According to lab measurements, NaAlSiO4 (nepheline, anhydrous, gas exchange, for O) has an activation energy of diffusion of 25 kcal/mol.
In the laboratory, KAlSi3O8 (P-1, microcline, for Ar, 573 to 973 K) shows an activation energy of diffusion of 52 kcal/mol.
According to lab measurements, Zr0.84Ca0.16O1.84 (polycrystal, same value given for 12 and 16 mol% CaO, for Zr) has an activation energy of diffusion of 92 kcal/mol.
In the laboratory, Zr0.9509Nb0.0491 (for Zr, 1173 to 1473 K) shows an activation energy of diffusion of 33 kcal/mol.
According to lab measurements, Ni0.9514Ti0.0486 (polycrystal, for Ni, 1202 to 1501 K) has an activation energy of diffusion of 68 kcal/mol.
According to lab measurements, Ni (chemical diffusion, about 1 at.% Mo, for Mo, 1423 to 1673 K) has an activation energy of diffusion of 69 kcal/mol.
In the laboratory, Fe (polycrystal, γ, for Fe, 1223 to 1473 K) shows an activation energy of diffusion of 68 kcal/mol.
According to lab measurements, W (polycrystal, 99.51% pure, for C, 1473 to 1873 K) has an activation energy of diffusion of 54 kcal/mol.